Reported measurements

Experiments find that In has a transverse speed of sound of 0.91 km/s.
Experiments find that Er0.4Ho0.6Rh4B4 (polycrystal) has a transverse speed of sound of 2.8 km/s.
Experiments find that KAlSi3O8 (orthoclase, slowest shear wave, along [001]) has a transverse speed of sound of 2.3 km/s.
Experiment gives Ge (Fd-3m, diamond, along [111]) a transverse speed of sound of 3 km/s.
Experiment gives KF (Fm-3m, polycrystal, NaCl structure, derived from elastic constants and density, VRH average) a transverse speed of sound of 2.5 km/s.
Experiments find that Al (approximate) has a transverse speed of sound of 3 km/s.
Experiment gives Ca48Mg27Cu25 (amorphous) a transverse speed of sound of 2.2 km/s.
Experiment gives Mg2SiO4 (forsterite, displacement along [001], along [100]) a transverse speed of sound of 5 km/s.